composition, source, melting point [°C]
CaS, lab-measured, 2500
PBr2F3 (molecular), lab-measured, -20
"AlSb (F-43m, zinc blende)", lab-measured, 1050
OsF6 (cubic), lab-measured, 32
Ca7V4O17 (incongruent), lab-measured, 1100
Ca(NO3)2(H2O)4 (α), lab-measured, 43
La2(BrO3)6(H2O)18 (hexagonal), lab-measured, 38
Se (hexagonal-rhombohedral), lab-measured, 221
Sm2O3, lab-measured, 2340
CoO (nonstoichiometric Co1-xO), lab-measured, 1810
"Fe2B (I4/mcm, tetragonal, CuAl2 type, incongruent)", lab-measured, 1390
Pu, lab-measured, 635
B (β-rhombohedral), lab-measured, 2080
"UB2 (P6/mmm, AlB2 type)", lab-measured, 2380
Co3Sn2 (after solid-state transition at 500 C), lab-measured, 1170
K3DyI6, lab-measured, 582